Measured properties

## ZnO ((0001) face, O-terminated, n-type, with Pt)
Measured results
Schottky barrier for electrons: 0.61 eV

## SiO2 (amorphous, film, with Pt, 298 K)
Measured results
Schottky barrier for electrons: 4.18 eV

## Si ((111) face, n-type, NiSi2 reacted from Ni film, mixed A and B grains, typical value, with NiSi2)
Measured results
Schottky barrier for electrons: 0.66 eV

## Si (n-type, with Cu)
Measured results
Schottky barrier for electrons: 0.69 eV

## Si ((111) face, CH3-terminated n-Si, with Hg)
Measured results
Schottky barrier for electrons: 0.85 eV

## Si (amorphous, film, hydrogenated amorphous silicon (a-Si:H), with Cr)
Measured results
Schottky barrier for electrons: 0.83 eV

## Si (n-type, with ErSi2)
Measured results
Schottky barrier for electrons: 0.39 eV

## SiC (P63mc, 4H, Si-face, hydrogen-terminated before metallization, with Ni)
Measured results
Schottky barrier for electrons: 1.62 eV

## AlAs (with Pt, 300 K)
Measured results
Schottky barrier for electrons: 1 eV

## Si (n-type; contact is a silicide of the listed metal, with Nb)
Measured results
Schottky barrier for electrons: 0.59 eV

## InP ((110) face, n-type, vacuum-cleaved surface, with Ag, 300 K)
Measured results
Schottky barrier for electrons: 0.42 eV

## GaAs (n-type, highest reported value, with Ni, 300 K)
Measured results
Schottky barrier for electrons: 0.91 eV